Measured properties

- PrFe10SiC0.5 (I41/amd, powder, BaCd11 type, 4.2 K): saturation moment per atom (experimental) 1.37 μB
- UCoGe: saturation moment per atom (experimental) 0.013 μB
- CuCr2Se4 (5 K): saturation moment per atom (experimental) 0.743 μB
- Y2Co14B (at 6 T, 1.5 K): saturation moment per atom (experimental) 1.169 μB